Measured properties

Experiment gives CuAl6(PO4)4(OH)8(H2O)4 (turquoise) a density of 2.9 g/cm³. Experiment gives Mg2C3 a density of 2.21 g/cm³.